As measured, Ca3TaGa3Si2O14 (langasite type, effective value in rotated (YXl)-25° cut, maximum over rotation angle) is found to have a piezoelectric coefficient d26 of 11.5 pC/N.
SiO2 (quartz, 298 K) was studied experimentally, and its piezoelectric coefficient d26 equals -4.62 pC/N.